Measured properties

## K2CuCl4(H2O)2 (at 589 nm, along c, 298 K)
Experimental results
refractive index: 1.6148

## ZnTe (at 10600 nm)
Experimental results
refractive index: 2.69

## TlBr0.42I0.58 (at 10000 nm)
Experimental results
refractive index: 2.37

## Al2(SO4)3(H2O)16 (at 589 nm, alunogen, greatest principal value, 298 K)
Experimental results
refractive index: 1.483

## H2O (at 199600 nm, ice, 213 K)
Experimental results
refractive index: 1.8275

## KCaAl3Si5O16(H2O)6 (at 589 nm, phillipsite, middle principal value)
Experimental results
refractive index: 1.5

## MgSiO3 (at 589 nm, enstatite, trace Fe, greatest principal value)
Experimental results
refractive index: 1.674

## KB5O8(H2O)4 (at 600 nm, along c, 298 K)
Experimental results
refractive index: 1.4211